In0.7Ga0.3As
Bandgap: 0.58 eV

NaIn₅S₈
Bandgap: 2.4 eV